Values from experiment

NiO (film, 2p3/2, fitted component of Ni coating surface, for Ni) | experimental | core-level binding energy 854 eV
Gd (3d3/2, for Gd) | experimental | core-level binding energy 1218 eV
ZnO ((10-10) face, Zn 3p main doublet, quantum dots attached to surface, for Zn) | experimental | core-level binding energy 88.3 eV
NaF (1s, for F) | experimental | core-level binding energy 687.1 eV